formula & method & monoclinic angle β [°] \\
\hline
SrAl2Si6O16(H2O)5 (brewsterite) & experiment & 94 \\